compound & method & density [g/cm³] \\
\hline
KIO3 (monoclinic, 305 K) & experiment & 3.93 \\
Nb2S3 & experiment & 6 \\
Au0.451Ag0.549 & experiment & 14.5 \\
Al(OH)3 (P1, nordstrandite) & experiment & 2.42 \\
SiO2 (quartz, silica sand grains) & experiment & 2.64 \\
La5Si3 & experiment & 5.828 \\
Mg3(PO4)2(H2O)8 & experiment & 2.17 \\
Ca2Zn(AsO4)2(H2O)2 (P21/c, zincroselite) & experiment & 3.77 \\
Pb5Sb4S11 (boulangerite) & experiment & 6.1 \\
Pu2Co (Fe2P type) & experiment & 14 \\
Mg0.5AlB14 (Imma, MgAlB14 type, orthorhombic) & experiment & 2.6 \\
Pt0.831Pd0.169 & experiment & 19.9 \\
Hg2Cl2 (calomel) & experiment & 7.2 \\
SiC (theoretical (fully dense) density) & experiment & 3.21 \\
HgTe (zincblende, 300 K) & experiment & 8.1 \\
Tl4SnSe3 (tetragonal, calculated from X-ray cell) & experiment & 8.43 \\